The band gap of NbPRh is 0 eV, as it is metallic. The band gap of Rh2Ga9 is 0 eV, as it is metallic.